Laboratory data

UN by measurement -> melting point 2905 °C
Fe3O4 by measurement -> melting point 1600 °C
ThO2 by measurement -> melting point 3250 °C
Mg (hexagonal) by measurement -> melting point 648.8 °C
CaFeSiO4 by measurement -> melting point 1208 °C
WF6 by measurement -> melting point 2.3 °C
Y3Al5O12 (Ia-3d, ceramic, garnet, Nd-doped, transparent ceramic) by measurement -> melting point 1950 °C
In2Se3 (bulk) by measurement -> melting point 890 °C
Pt0.899Ir0.101 (10% Ir, taken as weight percent) by measurement -> melting point 1800 °C
N2H4(HNO3)2 (solid, rapid heating; decomposes from 80 C if heated slowly) by measurement -> melting point 104 °C
FeO (wüstite) by measurement -> melting point 1369 °C
AgI by measurement -> melting point 556.8 °C
Cr2O3 (R-3c, corundum) by measurement -> melting point 2266 °C
GeAs2Te4 (incongruent) by measurement -> melting point 418 °C
Pd by measurement -> melting point 1560 °C
CrB (congruent) by measurement -> melting point 2100 °C